Laboratory data

PbSeO4 (at 589 nm, orthorhombic, least principal value) | measured | refractive index 1.96
Ca4B6O8Cl(OH)9 (at 589 nm, solongoite, monoclinic, treated as uniaxial, in the basal plane) | measured | refractive index 1.51
BeSO4(H2O)4 (at 632.8 nm, in the basal plane, 298 K) | measured | refractive index 1.4701
Al2O3 (R-3c, at 587.6 nm, ruby, ruby, 0.05 wt% Cr, in the basal plane, 295 K) | measured | refractive index 1.7682
Co (at 443 nm, along c) | measured | refractive index 1.66
YAlO3 (at 589.3 nm, middle principal value) | measured | refractive index 1.9423
CaB2Si2O8 (at 405 nm, danburite, greatest principal value) | measured | refractive index 1.652
CuCl2(H2O)2 (at 589 nm, eriochalcite, orthorhombic) | measured | refractive index 1.685
Na2Fe2Al(PO4)3 (P21/c, at 589 nm, wyllieite, natural mineral with minor Mn, Mg, Ca, greatest principal value) | measured | refractive index 1.696
Al2SiO5 (at 589 nm, sillimanite (fibrolite), greatest principal value) | measured | refractive index 1.678
Cs2Zn(SO4)2(H2O)6 (at 589 nm, Tutton's salt, least principal value) | measured | refractive index 1.5022
Al2O3 (at 589 nm, α (corundum), in the basal plane) | measured | refractive index 1.77